Values from experiment

Experiment gives Fe0.996N0.004 (Im-3m, bcc (A2), solubility limit of solid solution) a unit cell of a = 2.869 Å.
Experiments find that V30Fe10Ti39Cr21 (Im-3m, bcc) has a unit cell of a = 3.061 Å.
Experiment gives CuInS1.5Se0.5 (film, chalcopyrite, sphalerite subcell, spray-pyrolysed) a unit cell of a = 5.61 Å.
Experiments find that AlAsO4 (P3121, α-quartz structure, 173 K) has a unit cell of a = 5.022 Å, c = 11.215 Å.
Experiment gives OsAsTe (arsenopyrite type, 298 K) a unit cell of a = 6.358 Å.
Experiment gives FeOF (P42/mnm, rutile) a unit cell of a = 4.662 Å.
Experiment gives Cr1.85Fe0.15Al (298 K) a unit cell of a = 2.984 Å, c = 8.675 Å.
Experiment gives NdRu2Ge2 (I4/mmm, CeAl2Ga2 type) a unit cell of a = 4.25 Å, c = 9.979 Å.
Experiment gives Rb2CdSn2S6 (monoclinic) a unit cell of a = 7.029 Å, b = 13.698 Å, c = 7.408 Å.
Experiments find that Na7Ca(AlSiO4)6(CO3)1.4(H2O)2 (P63, cancrinite) has a unit cell of a = 12.635 Å, c = 5.115 Å.
Experiment gives LiKPO3F a unit cell of a = 5.438 Å, b = 4.972 Å, c = 13.869 Å.
Experiments find that Ag2HgGeS4 (orthorhombic) has a unit cell of a = 8.025 Å.
Experiment gives TiAs2 (TiAs2 type) a unit cell of b = 8.96 Å.
Experiments find that Tl1.75Cd0.25Ba2CuO6 has a unit cell of a = 3.851 Å, c = 23.313 Å.
Experiment gives BeNi (cP2) a unit cell of a = 2.63 Å.
Experiment gives UGe3 (Pm-3m, Cu3Au type) a unit cell of a = 4.198 Å.
Experiment gives KTmP2O7 (NaFeP2O7 (I) type) a unit cell of a = 7.534 Å, b = 10.855 Å, c = 8.561 Å.
Experiment gives Ga2Te3 (F-43m, zincblende, defect structure) a unit cell of a = 5.899 Å.
Experiment gives Yb3InS6 (Sm3InS6 type) a unit cell of a = 16.75 Å, b = 13.7 Å, c = 3.87 Å.
Experiments find that KNiF3 (perovskite, cubic or pseudocubic cell, 78 K) has a unit cell of a = 4.002 Å.
Experiments find that Xe (Fm-3m, fcc, 88 K) has a unit cell of a = 6.21 Å.
Experiments find that Be (Im-3m, β, bcc, high-temperature form) has a unit cell of a = 2.551 Å.
Experiments find that PuP (cubic) has a unit cell of a = 5.644 Å.
Experiments find that KBiS2 (LiFeO2 structure) has a unit cell of a = 6.04 Å.